According to lab measurements, SiC (at 60 nm) has a refractive index of 0.348.